CeAl3 is metallic, so its energy gap is 0 eV. MnAl3 is a metal ($E_g$ = 0 eV). What is the energy gap of TiAl? It has none, as it is a metal. The valence and conduction bands of LiAlB14 are separated by 1.82 eV. For Al1.04In0.96P2, the energy gap is 2.3 eV. Ca4Al2O6Fe2As2 is metallic, so its energy gap is 0 eV.